Experimental results

composition & method & unit cell \\
\hline
Sm3Ni6Ga2 (Ce3Ni6Si2 type) & experiment & a = 8.978 Å \\